Measured properties

Task: give the experimental result for NaBO2 (at 589 nm, middle principal value).
Answer: refractive index 1.57